[lab-measured] CrAl7 (monoclinic): unit cell = a = 20.47 Å, b = 7.64 Å, c = 25.36 Å
[lab-measured] GdScO3 (orthorhombic): unit cell = a = 5.49 Å, b = 5.75 Å, c = 7.93 Å
[lab-measured] WN (hP2): unit cell = a = 2.9 Å
[lab-measured] Ga0.51In0.49P (300 K): unit cell = a = 5.65 Å
[lab-measured] MnS (P63mc, powder, γ, wurtzite): unit cell = a = 3.98 Å, c = 6.45 Å
[lab-measured] NiAsS (cubic): unit cell = a = 5.69 Å
[lab-measured] RbCuCl3 (α, hexagonal perovskite, 390 K): unit cell = a = 6.98 Å, c = 6.16 Å
[lab-measured] UO2(NH2O)2(H2O)4 (triclinic cell): unit cell = a = 6.29 Å, b = 6 Å, c = 5.63 Å
[lab-measured] AuAl2 (face-centred cubic): unit cell = a = 5.99 Å
[lab-measured] BaTiO3 (cubic perovskite): unit cell = a = 4 Å
[lab-measured] Ag2PtCl6 (powder, cubic): unit cell = a = 9.93 Å
[lab-measured] KInS2 (KInS2-I, TlGaSe2 type): unit cell = a = 10.98 Å, b = 10.98 Å, c = 15.01 Å
[lab-measured] EuC6 (stage-1 graphite intercalation compound, in-plane cell): unit cell = a = 4.31 Å
[lab-measured] Ge2Bi2Te5 (cubic, metastable phase, 293 K): unit cell = a = 6.11 Å
[lab-measured] PbGa2S4 (orthorhombic): unit cell = c = 12.23 Å
[lab-measured] (H3O)Fe3(SO4)2(OH)6 (hydronium jarosite, synthetic): unit cell = a = 7.36 Å
[lab-measured] Cu2BaSnS4: unit cell = a = 6.37 Å, c = 15.83 Å
[lab-measured] Na2Si2O5 (β): unit cell = a = 12.33 Å, b = 4.85 Å, c = 8.13 Å
[lab-measured] Sr0.7NbO3 (cubic perovskite): unit cell = a = 3.98 Å
[lab-measured] KAlSiO4 (kalsilite, hexagonal): unit cell = a = 5.18 Å, c = 8.69 Å
[lab-measured] FeCr2S4 (Fd-3m, spinel): unit cell = a = 9.97 Å
[lab-measured] AlB2 (P6/mmm, C32): unit cell = a = 3 Å, c = 3.26 Å
[lab-measured] K2SrNi(NO2)6 (cubic): unit cell = a = 10.49 Å
[lab-measured] HNO3(H2O) (orthorhombic, 225 K): unit cell = a = 5.48 Å, b = 8.72 Å, c = 6.33 Å